By experiment, one obtains for LiGa (Fd-3m, NaTl type, measured at 300 K, corrected to 10 K for thermal expansion, 10 K) a unit cell of a = 6.15 Å. Measurements on Ca5(PO4)3F (fluorapatite, synthetic) yield a unit cell of a = 9.371 Å. By experiment, one obtains for FeCl2 (R-3m, lawrencite) a unit cell of a = 3.59 Å, c = 17.56 Å. Measurements on Mg2Al3(AlSi5O18) (cordierite) yield a unit cell of a = 17.088 Å, b = 9.734 Å, c = 9.359 Å. By experiment, one obtains for LaNi5 a unit cell of a = 5.013 Å, c = 3.983 Å. By experiment, one obtains for CsLa(SO4)2(H2O)4 (monoclinic, P21/b setting, unique axis c) a unit cell of a = 6.734 Å, b = 8.875 Å, c = 19.16 Å. Measurements on Fe (α, bcc, zero-carbon end of linear fit) yield a unit cell of a = 2.866 Å. Measurements on Ce (Im-3m, bcc, 1030 K) yield a unit cell of a = 4.1 Å. By experiment, one obtains for Tl4SnS4 (monoclinic) a unit cell of a = 8.395 Å. Measurements on Sr(NO3)2 (P213, cubic) yield a unit cell of a = 7.781 Å. By experiment, one obtains for ZnFeF5(H2O)2 (inverse weberite, 300 K) a unit cell of a = 7.475 Å, b = 10.766 Å, c = 6.594 Å. By experiment, one obtains for N2 (P213, α, 20 K) a unit cell of a = 5.659 Å. Measurements on HfS2 (P-3m1, C6) yield a unit cell of a = 3.622 Å, c = 5.88 Å. By experiment, one obtains for Zn(N2H4)2(NCS)2 (monoclinic) a unit cell of a = 7.141 Å, b = 14.756 Å, c = 4.214 Å. By experiment, one obtains for YBa1.5La0.5Cu3O7.19 (tetragonal 1-2-3) a unit cell of a = 3.858 Å, c = 11.554 Å. Measurements on La0.5Ca0.5Mn0.8Cu0.2O3 (powder, orthorhombic perovskite, nominal composition, 298 K) yield a unit cell of a = 5.439 Å, b = 7.666 Å, c = 5.451 Å.